Reported measurements

## La0.8Ca0.2Cr0.78Co0.1Fe0.12O3 (direct, UV-vis absorption)
Experimental results
optical gap: 2.13 eV

## Bi2Mo2O9 (direct transition assumed, diffuse reflectance Tauc plot)
Experimental results
optical gap: 2.7 eV

## As2Se3 (optical absorption and reflectivity)
Experimental results
optical gap: 2.0 eV

## La2O3 (film, hexagonal, annealed at 600 °C, optical absorption)
Experimental results
optical gap: 5.2 eV

## InSb (transmission absorption edge of substrate, optical transmission)
Experimental results
optical gap: 0.16 eV

## TiO2 (monolayer, nanosheet, approximate value)
Experimental results
optical gap: 3.84 eV

## CuScO2
Experimental results
optical gap: 3.3 eV

## Sr1.3Pb0.7GeSe4 (powder)
Experimental results
optical gap: 1.65 eV